tricobalt boride
Band gap: 0 eV

La2CaB10O19
Band gap: 8.3 eV

uranium dodecaboride (UB12)
Band gap: 0 eV

ytterbium hexaboride (YbB6)
Band gap: 0.3 eV